SnMo6S8 (Chevrel phase) | measured | superconducting temperature 13.3 K
Ta (bulk) | measured | superconducting temperature 4.4 K
Sr0.9La0.1CuO2 (electron-doped) | measured | superconducting temperature 43 K
LaOs4As12 (filled skutterudite) | measured | superconducting temperature 3.2 K
IrMo3 | measured | superconducting temperature 9.6 K
Pt2Y | measured | superconducting temperature 1.7 K
Tl2Ba2Ca2Cu3O10 (film, 2223, magnetron sputtered precursor, on LaAlO3) | measured | superconducting temperature 116 K
Ti0.65Nb0.25Mo0.10 (annealed 1100 C, quenched, cold drawn 99.9%; nominal composition) | measured | superconducting temperature 6.8 K
Nb3Pt | measured | superconducting temperature 10 K
LaOs4As12 (Im-3, filled skutterudite) | measured | superconducting temperature 3.2 K
Nb72Ir28 (Pm-3n, A15) | measured | superconducting temperature 3.2 K
Fe3Si5Y2 (Fe3Sc2Si5 type, tP40) | measured | superconducting temperature 2.4 K
Ag4Sn | measured | superconducting temperature 0.1 K
GdBa2Cu3O7 (50% of resistive transition) | measured | superconducting temperature 93 K
NbB | measured | superconducting temperature 8.3 K
HgBa2Ca2Cu3O8 (oxygen excess delta) | measured | superconducting temperature 133.9 K
Bi2Sr2CaCu2O8 (film, Bi-2212, zero resistance, thick film on Ag-alloy tape, post-annealed in flowing Ar) | measured | superconducting temperature 86 K
NbTaTiZrFe (Im-3m, bcc) | measured | superconducting temperature 6.9 K
NdO0.7F0.3BiS2 (P4/nmm) | measured | superconducting temperature 5.2 K
Cr3Rh (Pm-3n, Cr3Si type) | measured | superconducting temperature 0.06 K
V0.3Ti0.7 (Im-3m, bcc) | measured | superconducting temperature 6.14 K
YBa2Cu3O7 (ceramic, oxygen content 7-δ, δ unspecified; 94% dense) | measured | superconducting temperature 91.4 K
V3Ge (Pm-3n, A15) | measured | superconducting temperature 7 K
La (approximate value) | measured | superconducting temperature 4.8 K
Rh0.34Zr0.66 | measured | superconducting temperature 8.2 K
Bi2Sr2CuO6 (nominal oxygen content, optimum Tc) | measured | superconducting temperature 10 K
EuBa2Cu3O7 (approximate, as-prepared, oxygen content nominal (7-d)) | measured | superconducting temperature 90 K
YBa2Cu3O7 (film, approximate typical value, c-axis-oriented sputtered film) | measured | superconducting temperature 90 K
PdH (Fm-3m, NaCl type) | measured | superconducting temperature 9 K
Al5Nb34Ti25V5Zr31 (bcc) | measured | superconducting temperature 6.18 K
Cd (approximate value) | measured | superconducting temperature 0.56 K
GdBa2Cu3O7 (ceramic, zero resistance, oxygen content given only as O(9-y)) | measured | superconducting temperature 89 K